Q: What formation enthalpy has been measured for As (β, 298 K)?
A: 4.2 kJ/mol.

Q: What formation enthalpy has been measured for BaO (298 K)?
A: -558.1 kJ/mol.

Q: What formation enthalpy has been measured for Be3N2 (Ia-3, Sc2O3 type, 298 K)?
A: -587.9 kJ/mol.

Q: What formation enthalpy has been measured for ZnSnAs2?
A: -58.6 kJ/mol.

Task: give the experimental result for Mo2S3 (P21/m, 298 K).
Answer: formation enthalpy -427 kJ/mol

Q: What formation enthalpy has been measured for H3NSO3 (298.15 K)?
A: -674.9 kJ/mol.

Q: What formation enthalpy has been measured for BiOCl (tetragonal, 298 K)?
A: -371.1 kJ/mol.

Q: What formation enthalpy has been measured for CaBr2 (298 K)?
A: -672.4 kJ/mol.

Q: What formation enthalpy has been measured for TiBr4 (298 K)?
A: -617.98 kJ/mol.

Task: give the experimental result for CuO (C2/c, tenorite, 298 K).
Answer: formation enthalpy -156.06 kJ/mol

Q: What formation enthalpy has been measured for TbO2?
A: -973 kJ/mol.

Task: give the experimental result for P2S3.
Answer: formation enthalpy -80 kJ/mol

Q: What formation enthalpy has been measured for Li2O2 (hexagonal, 298 K)?
A: -632.62 kJ/mol.

Q: What formation enthalpy has been measured for CuO?
A: -157.3 kJ/mol.

Q: What formation enthalpy has been measured for MgI2 (298 K)?
A: -363.8 kJ/mol.

Task: give the experimental result for Tm2O3.
Answer: formation enthalpy -1900 kJ/mol

Task: give the experimental result for NaCl (cubic, 298 K).
Answer: formation enthalpy -411 kJ/mol

Task: give the experimental result for SiO2 (cristobalite, 298 K).
Answer: formation enthalpy -905.5 kJ/mol

Task: give the experimental result for Li2Se (298.15 K).
Answer: formation enthalpy -434.1 kJ/mol

Task: give the experimental result for ZnS (F-43m, sphalerite, 298 K).
Answer: formation enthalpy -205.18 kJ/mol

Q: What formation enthalpy has been measured for GaAs?
A: -74 kJ/mol.

Q: What formation enthalpy has been measured for MgF2 (P42/mnm, sellaite, 298 K)?
A: -1124.2 kJ/mol.

Q: What formation enthalpy has been measured for Na4SiO4 (298 K)?
A: -2083 kJ/mol.

Task: give the experimental result for BaO (298 K).
Answer: formation enthalpy -558.5 kJ/mol

Task: give the experimental result for AgBr (298 K).
Answer: formation enthalpy -100.42 kJ/mol

Task: give the experimental result for Ba(N3)2 (monoclinic, 298 K).
Answer: formation enthalpy -22.3 kJ/mol

Q: What formation enthalpy has been measured for TiAl3 (298 K)?
A: -146.4 kJ/mol.

Q: What formation enthalpy has been measured for TiO2 (293 K)?
A: -903 kJ/mol.

Q: What formation enthalpy has been measured for RbF (Fm-3m, rock-salt, 298 K)?
A: -549.1 kJ/mol.

Q: What formation enthalpy has been measured for NaHSO4 (triclinic, 298 K)?
A: -1132 kJ/mol.

Task: give the experimental result for Pr2(SeO3)3(H2SeO3)(H2O)5 (298 K).
Answer: formation enthalpy -4864.5 kJ/mol

Q: What formation enthalpy has been measured for Hg2Li?
A: -104.4 kJ/mol.